Laboratory data

Si (for Si, 1173 to 1573 K) | experimental | activation energy of diffusion 4.9 eV
GaAs (anomalous diffusion, for Se, 1273 to 1473 K) | experimental | activation energy of diffusion 4.2 eV
SiO2 (amorphous, film, 18O-16O interdiffusion of network oxygen, for O) | experimental | activation energy of diffusion 4.7 eV
Ge (donor dopant, for As) | experimental | activation energy of diffusion 2.4 eV
Na (local Arrhenius slope at the melting point, for Na) | experimental | activation energy of diffusion 0.45 eV
ZnO (plasma-exposed bulk, for D) | experimental | activation energy of diffusion 0.17 eV
SiO2 (amorphous, film, for As) | experimental | activation energy of diffusion 4.9 eV
Zr (P63/mmc, α, dilute, for D, 373 to 498 K) | experimental | activation energy of diffusion 0.49 eV